| formula | Knoop hardness [kgf/mm²], experimental |
|---|---|
| MgO (Fm-3m, periclase) | 690 |
| MnSe (Fm-3m, (111) face, α, NaCl type, along [0-11]) | 57 |
| TaC | 2010 |
| VC | 2800 |
| NbC ((001) face, along [100], 298 K) | 2300 |
| Au (wire-bonding ball) | 35 |
| TiC | 3000 |
| Al2O3 (ceramic, approximate, 99.5% Al2O3, below 0.5% porosity) | 2000 |